Reported measurements

As measured, Fe3C (HV0.02 (20 gf load), carbide in steel) is found to have a Vickers hardness of 820 kgf/mm².
CrN (cubic) was studied experimentally, and its Vickers hardness equals 1090 kgf/mm².